Experimental results

[experimental] RbGaSnS4 (β, monoclinic): monoclinic angle β = 96.554 °
[experimental] Al2Si2O5(OH)4 (nacrite, 298 K): monoclinic angle β = 113.7 °
[experimental] Ba3Ce2(CO3)5F2 (cebaite-(Ce), monoclinic): monoclinic angle β = 94.613 °
[experimental] Na3ScF6 (β, cryolite type): monoclinic angle β = 90.75 °
[experimental] Al(OH)3 (γ, hydrargillite): monoclinic angle β = 85.54 °
[experimental] CuNbO3 (monoclinic perovskite): monoclinic angle β = 94.66 °
[experimental] Ni2Mn1.372Fe0.02In0.608 (powder, 14M martensite, in mixture with 10M, derived from 2M cell, 298 K): monoclinic angle β = 94.35 °
[experimental] (NH4)6P6O18(NH4I)(H2O): monoclinic angle β = 91.86 °
[experimental] SnCl4 (monoclinic): monoclinic angle β = 102.25 °
[experimental] Fe11S12 (pyrrhotite 6C): monoclinic angle β = 90 °
[experimental] KFe(SO4)2 (yavapaiite): monoclinic angle β = 94.69 °
[experimental] CsGaSe2 (CsGaSe2-I (high temperature), KFeS2 type): monoclinic angle β = 113.53 °
[experimental] NaMg2Al(Al2Si2O10)(OH)2 (preiswerkite-2M1): monoclinic angle β = 95.17 °
[experimental] ThTe3 (ZrSe3 type, monoclinic, sample composition ThTe2.95): monoclinic angle β = 98.4 °
[experimental] KPb2Cl5 (challacolloite): monoclinic angle β = 90.1 °
[experimental] HgCrO4 (P21/n setting): monoclinic angle β = 93.9 °